RuP4 is a narrow-gap material with a bandgap of around 0.38 eV. URu2Si2 is a metal (Eg = 0 eV).